Q: What standard entropy has been measured for SbCl3?
A: 187.03 J/(mol K).

Task: give the experimental result for Al2O3(H2O)3 (gibbsite (bayerite), 298.15 K).
Answer: standard entropy 136.9 J/(mol K)

Task: give the experimental result for MnS (298 K).
Answer: standard entropy 78 J/(mol K)

Q: What standard entropy has been measured for Ga2Te3 (F-43m, zincblende, 298 K)?
A: 213.4 J/(mol K).

Q: What standard entropy has been measured for PtS (tetragonal, 298 K)?
A: 55.1 J/(mol K).

Task: give the experimental result for CeO2 (298 K).
Answer: standard entropy 62.3 J/(mol K)

Q: What standard entropy has been measured for Tb (hexagonal)?
A: 73 J/(mol K).

Task: give the experimental result for FeTe0.9 (298 K).
Answer: standard entropy 80.2 J/(mol K)